Laboratory data

According to lab measurements, Bi0.975Cu0.975SeO (total, Bi-Cu dual vacancies, 300 K) has a thermal conductivity of 0.63 W/(m K).

In the laboratory, AlN (ceramic, >99.8% purity) shows a thermal conductivity of 260 W/(m K).